[lab-measured] Zn5(OH)6(CO3)2 (C2/m, hydrozincite): density = 4000 kg/m³
[lab-measured] TiO2 (rhombic form): density = 4170 kg/m³
[lab-measured] FeAsO4(H2O)2 (scorodite): density = 3200 kg/m³
[lab-measured] KIO3 (305 K): density = 3930 kg/m³
[lab-measured] H2O (hexagonal ice, ice, average of three data sets, 203.15 K): density = 924.1 kg/m³
[lab-measured] Al70.4Pd21.2Mn8.4 (icosahedral quasicrystal): density = 5080 kg/m³
[lab-measured] W2C (P63/mmc, Fe2N type): density = 17340 kg/m³
[lab-measured] Tc (P63/mmc, hcp): density = 11400 kg/m³
[lab-measured] (ZrO2)0.8792(Y2O3)0.1208 (cubic, 293 K): density = 5932 kg/m³
[lab-measured] SnTe (Fm-3m, rock salt, 300 K): density = 6410 kg/m³
[lab-measured] Sn (most common modification): density = 7310 kg/m³
[lab-measured] Fe2O3 (hematite): density = 5256 kg/m³
[lab-measured] C (amorphous, film, a-C, diamond-like, rf bias sputtering with butane plasma, under 1 at% H): density = 2800 kg/m³
[lab-measured] (Fe0.52Ca0.01Mn0.46)3Al2Si3O12 (garnet): density = 4240 kg/m³
[lab-measured] CrB: density = 6200 kg/m³
[lab-measured] KCN (289 K): density = 1520 kg/m³
[lab-measured] NH4ClO4 (cubic, high-temperature phase, stable above 513 K): density = 1760 kg/m³
[lab-measured] Au (1000 K): density = 18660 kg/m³
[lab-measured] Mn2O3: density = 4940 kg/m³
[lab-measured] Os: density = 22570 kg/m³
[lab-measured] Eu2O3 (Ia-3, cubic, Mn2O3 type): density = 7422 kg/m³
[lab-measured] Re (P63/mmc, hcp): density = 21200 kg/m³
[lab-measured] Pb2SiO4 (P2/m): density = 7600 kg/m³
[lab-measured] Mg (P63/mmc, hcp, solid at the melting point, 924 K): density = 1655 kg/m³